Reported measurements

Ta (20 K) | experimental | linear thermal expansion coefficient 0.32 10⁻⁶/K
TiB2 (298 to 1573 K) | experimental | linear thermal expansion coefficient 8.1 10⁻⁶/K
Ba0.5Sr0.5Co0.8Fe0.2O3 (perovskite, oxygen-deficient, O3-delta) | experimental | linear thermal expansion coefficient 24 10⁻⁶/K
Be (standard conditions) | experimental | linear thermal expansion coefficient 11 10⁻⁶/K
Na2Zr2SiP2O12 (NaSICON, along a, 298 to 1273 K) | experimental | linear thermal expansion coefficient -2.2 10⁻⁶/K
CdTe (300 K) | experimental | linear thermal expansion coefficient 4.9 10⁻⁶/K
TiSi2 (mean over a temperature range) | experimental | linear thermal expansion coefficient 10 10⁻⁶/K
InP | experimental | linear thermal expansion coefficient 3.9 10⁻⁶/K
Au (wrought, 298 K) | experimental | linear thermal expansion coefficient 14 10⁻⁶/K
Si (lightly doped, 300 K) | experimental | linear thermal expansion coefficient 2.6 10⁻⁶/K
CaO (Fm-3m, rock salt) | experimental | linear thermal expansion coefficient 14 10⁻⁶/K
TiN (298 to 1373 K) | experimental | linear thermal expansion coefficient 9.3 10⁻⁶/K
Si (1000 K) | experimental | linear thermal expansion coefficient 4.3 10⁻⁶/K
BaTh(VO4)2 (monoclinic, along a, 873 K) | experimental | linear thermal expansion coefficient 14 10⁻⁶/K
SiC (ceramic, sintered and hot isostatically pressed, 293 to 1273 K) | experimental | linear thermal expansion coefficient 4.9 10⁻⁶/K
Mg2Si2O6 (protoenstatite, mean, above 1080 C, along b) | experimental | linear thermal expansion coefficient 15 10⁻⁶/K